By experiment, one obtains for GeO (brown, 298 K) a standard entropy of 12 cal/(mol K).
By experiment, one obtains for Ca2Si3O8(H2O)2.5 (298 K) a standard entropy of 64 cal/(mol K).
By experiment, one obtains for Sn (grey, 298 K) a standard entropy of 10.7 cal/(mol K).
By experiment, one obtains for Mn2Sb (298 K) a standard entropy of 32.7 cal/(mol K).
Measurements on MgTi2O5 (Ti3O5 type, 298 K) yield a standard entropy of 30.4 cal/(mol K).
By experiment, one obtains for Li2MoO4 (298 K) a standard entropy of 30 cal/(mol K).
By experiment, one obtains for ZnBr2 (298 K) a standard entropy of 33.1 cal/(mol K).
By experiment, one obtains for MnCl2(H2O)2 (298 K) a standard entropy of 52.3 cal/(mol K).